Reported measurements

[measured] Au2P3 (298 K): formation enthalpy = -24.1 kcal/mol
[measured] CaBr2(H2O)6 (298 K): formation enthalpy = -597.2 kcal/mol
[measured] KO2 (298 K): formation enthalpy = -67 kcal/mol
[measured] FeI2 (298 K): formation enthalpy = -25 kcal/mol
[measured] BaI2(H2O)2 (298 K): formation enthalpy = -290.9 kcal/mol
[measured] NaH: formation enthalpy = -13.8 kcal/mol
[measured] CaCl2(H2O)4 (298 K): formation enthalpy = -480.3 kcal/mol
[measured] YbCl3 (298 K): formation enthalpy = -228.7 kcal/mol
[measured] CaSiO3 (II, wollastonite, 298 K): formation enthalpy = -377.9 kcal/mol
[measured] Ni0.98S (amorphous, 298 K): formation enthalpy = -20.08 kcal/mol
[measured] Cs2SO4 (298 K): formation enthalpy = -349.8 kcal/mol
[measured] As2O3 (arsenolite): formation enthalpy = -157.6 kcal/mol
[measured] ZnO (zincite, 298 K): formation enthalpy = -83.2 kcal/mol
[measured] Li2S (298 K): formation enthalpy = -106.9 kcal/mol
[measured] In2Te (298 K): formation enthalpy = -19 kcal/mol
[measured] KNO3 (prismatic): formation enthalpy = -119 kcal/mol
[measured] RhF3 (298 K): formation enthalpy = -143.6 kcal/mol
[measured] SrH2 (orthorhombic, C29 type): formation enthalpy = -42.3 kcal/mol
[measured] Mg(OH)2 (298 K): formation enthalpy = -221.77 kcal/mol
[measured] Eu(NO3)3(H2O)6 (298 K): formation enthalpy = -706.9 kcal/mol
[measured] SnCl2 (298 K): formation enthalpy = -79.1 kcal/mol
[measured] TaAl3 (298 K): formation enthalpy = -26.1 kcal/mol
[measured] NiO (298 K): formation enthalpy = -57.44 kcal/mol
[measured] Li2O: formation enthalpy = -141.7 kcal/mol